Measurements on Er (kink in shock Hugoniot, second-order electronic transition, not structural, shock-heated) yield a transition pressure of 123 GPa.
Measurements on ZrSiO4 (I41/a, scheelite, decomposition to cotunnite-type ZrO2 + stishovite SiO2, 1773 K) yield a transition pressure of 20.5 GPa.